Experiments find that Li2Se (298 K) has a formation enthalpy of -96 kcal/mol. Experiment gives Ni(ClO4)2(H2O)6 (298.15 K) a formation enthalpy of -486.6 kcal/mol. Experiment gives Na2B4O7(H2O)5 (298 K) a formation enthalpy of -1147.8 kcal/mol. Experiment gives NaNO3 (298 K) a formation enthalpy of -111.8 kcal/mol. Experiments find that UO2F2 (298 K) has a formation enthalpy of -391.3 kcal/mol. Experiments find that BaBr2 has a formation enthalpy of -172.1 kcal/mol. Experiment gives TlCl (298 K) a formation enthalpy of -48.8 kcal/mol. Experiments find that Fe2(MoO4)3 (298 K) has a formation enthalpy of -702 kcal/mol.